Experimental results

formula & method & unit cell \\
\hline
(BaTiO3)0.9(AlNbO4)0.1 (ceramic, cubic perovskite, 298 K) & experiment & a = 4.02 Å \\